Values from experiment

TaC | measured | heat capacity 36 J/(mol K)
BeO (298 K) | measured | heat capacity 26 J/(mol K)
Cu2S (α, constant value over the range, 298 to 376 K) | measured | heat capacity 82 J/(mol K)
BaB2O4 (β, 298 K) | measured | heat capacity 111 J/(mol K)